Laboratory data

| formula | bond length [Å], experimental |
|---|---|
| TcP4 (Pbca, average, P atoms with three P neighbours, for P-P) | 2.197 |